Reported measurements

When YBa2Cu3O7 (transition width 2 K) is measured, the superconducting temperature is 92 K.